Measured properties

| formula | heat capacity [J/(mol K)], measured |
|---|---|
| RbBr (298.15 K) | 52.8 |
| Ti (α, 294 K) | 25.8 |
| ZnS | 45.6 |
| Fe (273 K) | 24.55 |
| Ag (mean over the temperature range, 273 to 373 K) | 25.2 |
| InP (F-43m, zincblende, labelled c_v, 300 K) | 45.2 |
| Na2B4O7(H2O)10 (borax, 298 to 323 K) | 614.5 |
| InN (P63mc, wurtzite, 300 K) | 41.2 |